WSe2 is known to have a band gap of 1.2 eV. NiWO4 ($E_g$ = 2.97 eV) is a semiconductor.